InSb (F-43m, zincblende) by measurement -> bulk modulus 47 GPa
SrTe (isothermal, 298 K) by measurement -> bulk modulus 37 GPa